- KCuCl3 (monoclinic): unit cell (measured) a = 4.029 Å, b = 13.785 Å, c = 8.736 Å
- NH4CoF3 (perovskite, cubic or pseudocubic cell): unit cell (measured) a = 4.129 Å
- ZrC (Fm-3m, B1): unit cell (measured) a = 4.693 Å
- Sr9.82Nd0.12(VO4)6F2 (P63/m, apatite): unit cell (measured) a = 10.008 Å, c = 7.434 Å
- BaCr6Fe6O19 (P63/mmc, magnetoplumbite, along a): unit cell (measured) a = 5.844 Å
- TlCrO3 (GdFeO3 type perovskite): unit cell (measured) a = 5.302 Å, b = 5.405 Å, c = 7.647 Å
- CeSi (FeB type): unit cell (measured) a = 8.306 Å, b = 3.967 Å, c = 5.978 Å
- Ca(BH4)2 (α, F2dd setting): unit cell (measured) a = 8.776 Å, b = 13.023 Å, c = 7.413 Å
- AsSbS3 (getchellite, synthetic, partially disordered As/Sb): unit cell (measured) a = 11.857 Å, b = 9.015 Å, c = 10.194 Å
- Pb3(OH)2(CO3)2 (hydrocerussite, rhombohedral): unit cell (measured) a = 5.239 Å, c = 23.65 Å
- KI (calculated from density assuming 4 formula units per cubic cell, Avogadro number 6.2e23): unit cell (measured) a = 7.05 Å
- B (tetragonal, 298 K): unit cell (measured) a = 8.8 Å, c = 5.05 Å
- RhGe (orthorhombic): unit cell (measured) a = 5.7 Å, b = 6.48 Å, c = 3.25 Å
- Zn (P63/mmc, hcp, along a): unit cell (measured) a = 2.664 Å
- Al3.2Cu7.8Gd (I41/amd, BaCd11 type): unit cell (measured) a = 10.269 Å, c = 6.605 Å
- Nd2Fe17H2.4 (R-3m, polycrystal, Th2Zn17 type): unit cell (measured) a = 8.681 Å, c = 12.51 Å
- Sr(Co0.5Mo0.5)O3 (perovskite type): unit cell (measured) a = 3.937 Å, c = 3.976 Å
- NiAs2 (pararammelsbergite): unit cell (measured) a = 5.753 Å, b = 5.799 Å, c = 11.407 Å
- LiFe(PO4)(OH) (tavorite): unit cell (measured) a = 5.34 Å, b = 7.283 Å, c = 5.11 Å
- LaCr0.8Mg0.2O3 (powder, orthorhombic GdFeO3 type): unit cell (measured) a = 5.518 Å, b = 5.455 Å, c = 7.767 Å
- Ca2(HPO4)(SO4)(H2O)4 (ardealite): unit cell (measured) a = 5.721 Å, b = 30.992 Å, c = 6.25 Å
- LaTe3 (NdTe3 type): unit cell (measured) a = 4.422 Å
- Fe2Cr0.99Mn0.01Al (powder, B2 type, disordered, Heusler-type cell, twice the B2 cell edge, 298 K): unit cell (measured) a = 5.85 Å
- Pb3Fe2WO9 (Pm-3m, cubic perovskite): unit cell (measured) a = 3.978 Å